Reported measurements

As measured, Ge (Fd-3m, diamond, 300 K) is found to have a static permittivity of 16.2.

As measured, Ba3NiSb2O9 (ceramic, at 7.8 GHz) is found to have a static permittivity of 14.

As measured, Ge (cubic) is found to have a static permittivity of 15.8.

As measured, LiNbO3 (clamped, high frequency, in the basal plane) is found to have a static permittivity of 43.

As measured, Pb0.965La0.025Ti0.965Mn0.01O2.9525 (ceramic, tetragonal perovskite, poled ceramic, at 1 kHz, unclamped, along poling axis, along c, 298 K) is found to have a static permittivity of 170.

SiO2 (film, RF sputtered film) was studied experimentally, and its static permittivity equals 4.

As measured, Ca0.67Nd0.33Ti0.67Al0.33O3 (ceramic, at microwave frequency) is found to have a static permittivity of 42.

As measured, ZnO (point group 6mm, in the basal plane) is found to have a static permittivity of 8.3.

AlAs (cubic) was studied experimentally, and its static permittivity equals 10.9.

SiC (alpha, 300 K) was studied experimentally, and its static permittivity equals 10.2.

Ca0.65La0.35Ti0.65Al0.35O3 (ceramic, at microwave frequency) was studied experimentally, and its static permittivity equals 37.

As measured, FeCO3 (R-3c, siderite) is found to have a static permittivity of 7.4.

Zn2SiO4 (ceramic, willemite, microwave frequency, up to 97% dense, sintered at 1340 C) was studied experimentally, and its static permittivity equals 6.5.

PbMg0.2233Nb0.4467Ti0.33O3 (film, clamped eps33, sputtered single-crystal film on MgO) was studied experimentally, and its static permittivity equals 500.

ZnO (wurtzite, clamped, in the basal plane) was studied experimentally, and its static permittivity equals 8.15.

Ba2.7Sr0.3MgTa2O9 (cubic) was studied experimentally, and its static permittivity equals 25.3.

As measured, (Mg0.7Zn0.3)0.95Co0.05TiO3 (ceramic, microwave, sintered at 1200 C, approximate) is found to have a static permittivity of 20.

SrTiO3 (298 K) was studied experimentally, and its static permittivity equals 332.

As measured, CoCu2Nb2O8 (ceramic, at microwave frequency) is found to have a static permittivity of 16.6.

BaTiO3 (tetragonal 4mm, constant stress (unclamped), along a) was studied experimentally, and its static permittivity equals 4300.

SiO2 (quartz, in the basal plane) was studied experimentally, and its static permittivity equals 4.85.

As measured, PbMg0.25Mn0.25Nb0.5O3 (ceramic, cubic perovskite, approximate value, 73 K) is found to have a static permittivity of 680.

ZnO (P63mc, wurtzite) was studied experimentally, and its static permittivity equals 8.6.

BN (ceramic, at 8.52 GHz, 298 K) was studied experimentally, and its static permittivity equals 4.37.

As measured, YMnO3 (ceramic, approximate value, bulk ceramic) is found to have a static permittivity of 30.

Nd0.9Sr0.1Co0.45Ti0.55O3 (ceramic, at microwave frequency) was studied experimentally, and its static permittivity equals 29.3.

As measured, KNbO3 (component associated with r42) is found to have a static permittivity of 1000.

Pb(Zr0.975Ti0.025)O3 (ceramic, doped with 1 wt% Nb2O5, poled, 295 K) was studied experimentally, and its static permittivity equals 250.

As measured, Na0.5Sm0.5Ti0.99Cr0.005Nb0.005O3 (ceramic, orthorhombic perovskite, microwave frequency, sintered 1450 C 2 h in air) is found to have a static permittivity of 104.3.

As measured, Pb3MgNb2O9 (ceramic, perovskite, under 5 MV/m bias field, relaxor) is found to have a static permittivity of 3000.

BaTiO3 (eps33, constant stress, along poling axis, along c) was studied experimentally, and its static permittivity equals 168.

PbS (low frequency, 77 K) was studied experimentally, and its static permittivity equals 184.